| formula | thermal conductivity [W/(m K)], experimental |
|---|---|
| BeO (0 pores, 673 K) | 92 |
| Fe | 77.5 |
| Ti (293 K) | 17.2 |
| W (approximate value, 294 K) | 156 |
| TaN (hexagonal) | 8.79 |
| TlCo4Sb11Sn (filled skutterudite, lattice part, 298 K) | 1.9 |
| Al2O3 (R-3c, α (corundum), 1373 K) | 5.9 |
| Si (673 K) | 54 |
| WSi2 (298 K) | 31.1 |
| KY(WO4)2 (wolframite type) | 3.3 |
| Bi6Cu2Se3.4Br0.6O6 (polycrystal, lattice part, perpendicular to sintering pressure, textured SPS sample, 873 K) | 0.5 |
| Na2SO4(H2O)10 | 0.554 |
| Lu2O3 (Ia-3, undoped) | 12.6 |
| Ni (99.9% pure, 273 K) | 93.5 |
| CaF2 (polycrystal, Irtran 3) | 9.7 |
| Zn4Sb3 (R-3c, β, 298 K) | 0.9 |